- V (Im-3m, bcc): bulk modulus (measured) 155 GPa
- Na (300 K): bulk modulus (measured) 5.9 GPa